Measured properties

As measured, Na2Ca(SO4)2 (at 589 nm, glauberite, least principal value) is found to have a refractive index of 1.515. SiO2 (P222, at 589 nm, low tridymite, middle principal value) was studied experimentally, and its refractive index equals 1.479. SiC (at 2000 nm, hexagonal, 298 K) was studied experimentally, and its refractive index equals 2.57. As measured, Si (infrared, 298 K) is found to have a refractive index of 3.43.